Bi1.6Sb0.4Te3 (1.1e+19 carriers per cm³, conductivity mobility, in the basal plane, 298 K) by measurement -> hole mobility 516 cm²/(V s)
Sr0.9Na0.1CuSeF (film, 3.9e+21 carriers per cm³, p-type, PLD film deposited at 200 C, Hall) by measurement -> hole mobility 0.052 cm²/(V s)
CdTe (F-43m, zincblende) by measurement -> hole mobility 65 cm²/(V s)
CuInSe2 (1.4e+16 carriers per cm³, p-type, Cu:In:Se = 23.7:25.2:51) by measurement -> hole mobility 30 cm²/(V s)
CrSi2 (6.3e+20 carriers per cm³, hexagonal, along c, Hall, 300 K) by measurement -> hole mobility 9.2 cm²/(V s)
ZnSiAs2 (I-42d, 8e+16 carriers per cm³, p-type, grown by SiCl4 transport, Hall, 298 K) by measurement -> hole mobility 32 cm²/(V s)
Ge (low-doping limit or highest achieved, 300 K) by measurement -> hole mobility 1800 cm²/(V s)
B4C (3.4e+20 carriers per cm³, p-type, pyrolytic, theoretical density, textured, Hall) by measurement -> hole mobility 0.13 cm²/(V s)
GaP (8.3e+16 carriers per cm³, undoped, solution-grown, usually compensated, 300 K) by measurement -> hole mobility 115 cm²/(V s)
Si (Fd-3m, diamond) by measurement -> hole mobility 471 cm²/(V s)
InSb (1e+16 carriers per cm³, I, p-type, 90 K) by measurement -> hole mobility 4000 cm²/(V s)
Bi0.8Sb1.2Te3 (3.7e+19 carriers per cm³, conductivity mobility, in the basal plane, 298 K) by measurement -> hole mobility 399 cm²/(V s)
S (S8 molecular crystal, along perpendicular to (111), 300 K) by measurement -> hole mobility 10 cm²/(V s)
ZnO (film, 5.9e+18 carriers per cm³, p-type, B-N co-doped, spray pyrolysis) by measurement -> hole mobility 13 cm²/(V s)
GaAs (77 K) by measurement -> hole mobility 7000 cm²/(V s)
ZnO (film, 3e+20 carriers per cm³, p-type, As-doped from GaAs substrate, annealed at 700 C, after 180 days, Hall) by measurement -> hole mobility 27 cm²/(V s)
Ag2S (β, 373 K) by measurement -> hole mobility 19 cm²/(V s)
Zn3As2 (tetragonal, 300 K) by measurement -> hole mobility 10 cm²/(V s)
Pb0.82Sn0.18Te (film, 6.1e+17 carriers per cm³, p-type, on mica, Hall, 77 K) by measurement -> hole mobility 6300 cm²/(V s)
GaN by measurement -> hole mobility 15 cm²/(V s)
BP (F-43m, 1e+18 carriers per cm³, zincblende, p-type, 300 K) by measurement -> hole mobility 500 cm²/(V s)
MnTe (5e+19 carriers per cm³, p-type, 310 K) by measurement -> hole mobility 6 cm²/(V s)
Si (relatively pure material, 300 K) by measurement -> hole mobility 450 cm²/(V s)
Cu2O (approximate value, 1273 K) by measurement -> hole mobility 10 cm²/(V s)